Reported measurements

composition, source, static permittivity
Sr0.5Ba0.5Nb2O6 (clamped), lab-measured, 450
"Ta2O5 (film, anodic film)", lab-measured, 27
"BaTiO3 (ceramic, at 3 GHz, strongly lossy, 298 K)", lab-measured, 600
"Y3Ga5O12 (ceramic, microwave dielectric ceramic)", lab-measured, 11.56
"Ba4.5Sm9Ti18O54 (ceramic, at microwave frequency)", lab-measured, 78.9
"SrSO4 (celestite, radio frequency, along c)", lab-measured, 8.26
"BaMg0.33333Ta0.66667O3 (cubic perovskite, at 10 kHz, 90 K)", lab-measured, 25.9
"AlAs (F-43m, film, zincblende, polycrystalline film, 300 K)", lab-measured, 10.9
"SrSO4 (celestine, along a)", lab-measured, 7.7
"BeO (P63mc, wurtzite)", lab-measured, 7.3
"BaSnO3 (film, 1 kHz to 1 MHz, heteroepitaxial on Nb-doped SrTiO3)", lab-measured, 14.8
"Al2O3 (R-3c, sapphire, at 10 GHz, highest of the anisotropic values, 298 K)", lab-measured, 11.5